composition & method & unit cell \\
\hline
IF7 (S I plastic cubic) & experiment & a = 6.28 Å \\
Tb2O3 (monoclinic B-type) & experiment & b = 3.54 Å \\
MnLu2Se4 (Fd-3m, spinel) & experiment & a = 11.4 Å \\
Ni(OH)N3 (C6 type (CdI2), disordered layer stacking, composition approximate) & experiment & a = 3.12 Å, c = 7.2 Å \\
Ti3Rh5 (Ge3Rh5 type) & experiment & a = 5.36 Å \\
Ga2O3 (P63mc, ε, hexagonal) & experiment & a = 2.9 Å \\
Na6(Sb12O18)(SbS3)2 (cetineite, formula omits disordered guest ions and water in channels) & experiment & a = 14.15 Å, c = 5.58 Å \\
GaMnScS4 (olivine type) & experiment & a = 12.8 Å, b = 7.43 Å, c = 6.09 Å \\
Dy6Ga3.33S14 (Ce6Al3.33S14 type) & experiment & a = 9.68 Å, c = 6.08 Å \\
Tl3AsS3 (R3m, ellisite, hexagonal axes) & experiment & a = 9.57 Å, c = 6.99 Å \\
Bi1.7Pb0.3Sr2Ca2Cu3O10 (film, Bi-2223, annealed film on MgO, nominal composition) & experiment & c = 36.5 Å \\
UNSe (P4/nmm, PbFCl type) & experiment & a = 3.84 Å, c = 6.94 Å \\
La0.8Ce0.2Ni5 (P6/mmm, CaCu5 type) & experiment & a = 4.98 Å, c = 4 Å \\
Ca4LaO(BO3)3 & experiment & a = 8.17 Å, b = 16.08 Å, c = 3.63 Å \\
ErAuIn (P-62m, Fe2P type) & experiment & a = 7.67 Å, c = 3.85 Å \\
Na2NiFeF7 (orthorhombic weberite type, 298 K) & experiment & a = 7.25 Å, b = 10.32 Å, c = 7.46 Å \\